Measured properties

[lab-measured] Bi2Se3: heat of fusion = 28.35 kcal/mol
[lab-measured] Te (hexagonal): heat of fusion = 4.27 kcal/mol
[lab-measured] ZrCl4: heat of fusion = 9 kcal/mol
[lab-measured] KCNS: heat of fusion = 3.07 kcal/mol
[lab-measured] TiBr4: heat of fusion = 3.1 kcal/mol
[lab-measured] (NPF2)3: heat of fusion = 4.97 kcal/mol
[lab-measured] Pr: heat of fusion = 1.652 kcal/mol
[lab-measured] Li (I): heat of fusion = 0.723 kcal/mol